Experimental results

composition & method & static permittivity \\
\hline
Bi0.5Pb0.5Dy0.1Fe0.4Ti0.5O3 (ceramic, tetragonal perovskite, at 10 kHz, 298 K) & experiment & 195.87 \\
RbI & experiment & 5 \\
CaCO3 (aragonite, along b) & experiment & 9.8 \\
SiO1.11N0.455 (amorphous, film, at 1 MHz) & experiment & 6.5 \\